Measured properties

GaPO4 (alpha-quartz type, unclamped, at 1 kHz, in the basal plane, 298 K) was studied experimentally, and its static permittivity equals 6.1.

As measured, La2S3 (I-43d, γ, Th3P4-defect structure) is found to have a static permittivity of 17.

CuCl (F-43m, zincblende) was studied experimentally, and its static permittivity equals 7.5.

Al2SiO5 (kyanite, natural mineral) was studied experimentally, and its static permittivity equals 7.2.

As measured, TbTiTaO6 (ceramic, microwave frequency) is found to have a static permittivity of 37.

As measured, Bi0.95Ce0.05NbO4 (ceramic, at microwave frequency) is found to have a static permittivity of 46.

Ba2Ti9O20 (at 4 GHz) was studied experimentally, and its static permittivity equals 40.

KNbO3 (film, at 1 MHz, approximate, polycrystalline lossy film on TiN/MgO) was studied experimentally, and its static permittivity equals 55.

TiO2 (film) was studied experimentally, and its static permittivity equals 60.

BeO (ceramic, nominally 99.5% pure, at 1 MHz, 298 K) was studied experimentally, and its static permittivity equals 6.6.

BiB3O6 (C2, α, eps11 component, constant stress, 298 K) was studied experimentally, and its static permittivity equals 12.

Ca4.35Mg0.65Nb2TiO12 (ceramic, at microwave frequency) was studied experimentally, and its static permittivity equals 41.

As measured, La0.85Mg0.275Ti0.725O3 (ceramic, microwave frequency) is found to have a static permittivity of 42.

Si3N4 (ceramic, at 1 MHz) was studied experimentally, and its static permittivity equals 9.

Ba2NaNb5O15 (orthorhombic, clamped, along a) was studied experimentally, and its static permittivity equals 222.

As measured, AlP (F-43m, zincblende, 298 K) is found to have a static permittivity of 9.